Laboratory data

Task: give the experimental result for PdBr2 (298.15 K).
Answer: formation enthalpy -124 kJ/mol

Task: give the experimental result for Rb2O2 (orthorhombic, 298 K).
Answer: formation enthalpy -435 kJ/mol

Task: give the experimental result for KAl3(SO4)2(OH)6 (alunite, synthetic, almost stoichiometric, 298 K).
Answer: formation enthalpy -5170 kJ/mol

Q: What formation enthalpy has been measured for NaAlSiO4 (nepheline, 298 K)?
A: -2090 kJ/mol.

Q: What formation enthalpy has been measured for BeF2 (298 K)?
A: -1030 kJ/mol.

Q: What formation enthalpy has been measured for Mo4O11?
A: -2810 kJ/mol.

Q: What formation enthalpy has been measured for NbO (cubic, 298 K)?
A: -415 kJ/mol.

Task: give the experimental result for Hg2Br2 (I4/mmm, 298 K).
Answer: formation enthalpy -204 kJ/mol

Task: give the experimental result for NaO2 (cubic, 298 K).
Answer: formation enthalpy -260 kJ/mol

Task: give the experimental result for Cu2O (cuprite, 298.15 K).
Answer: formation enthalpy -170 kJ/mol

Q: What formation enthalpy has been measured for Na3AlF6 (monoclinic, 298.15 K)?
A: -3320 kJ/mol.

Q: What formation enthalpy has been measured for Na2SO3 (P-3, 298 K)?
A: -1100 kJ/mol.

Task: give the experimental result for TiO2.
Answer: formation enthalpy -913 kJ/mol

Q: What formation enthalpy has been measured for MgSO4(H2O)7 (298 K)?
A: -3390 kJ/mol.

Q: What formation enthalpy has been measured for U(SO4)2(H2O)8 (298.15 K)?
A: -4660 kJ/mol.

Q: What formation enthalpy has been measured for Ba(IO3)2 (298 K)?
A: -998 kJ/mol.

Q: What formation enthalpy has been measured for V7O13 (298 K)?
A: -4810 kJ/mol.

Q: What formation enthalpy has been measured for Ca2Pb (298 K)?
A: -212 kJ/mol.

Q: What formation enthalpy has been measured for NaH (298 K)?
A: -56 kJ/mol.

Task: give the experimental result for Cu2Se (298 K).
Answer: formation enthalpy -59 kJ/mol

Task: give the experimental result for MgO (298 K).
Answer: formation enthalpy -611 kJ/mol

Task: give the experimental result for Na2O2 (P-62m, hexagonal, 298 K).
Answer: formation enthalpy -513 kJ/mol

Q: What formation enthalpy has been measured for Al2O3 (298 K)?
A: -1670 kJ/mol.

Q: What formation enthalpy has been measured for P (red, 298 K)?
A: -17 kJ/mol.